Experimental results

composition & method & resistivity [μΩ cm] \\
\hline
Rb (bcc, 293 K) & experiment & 13 \\
Cu0.882Ni0.118 (formula converted from nominal weight percent) & experiment & 15 \\
Nb (Im-3m, bcc, 1000 K) & experiment & 42 \\
Ni (at 0 or 20 C, not specified which) & experiment & 6.8 \\
Ni (ideal, residual resistivity subtracted, 250 K) & experiment & 5.4 \\
Pd0.903Cr0.097 & experiment & 41 \\
Li (conductivity, 372.5 K) & experiment & 13 \\
U (273 K) & experiment & 24 \\
Cu0.87Pd0.13 (solid solution) & experiment & 12 \\
Fe & experiment & 9.7 \\
Sc (α, 298 K) & experiment & 56 \\
Nb (polycrystal, annealed 1 hr at 1500 C, 99.9% purity, 298 K) & experiment & 15 \\